The gap is 4.4 eV for calcium sulphide and 10.9 eV for rubidium calcium trifluoride (RbCaF₃).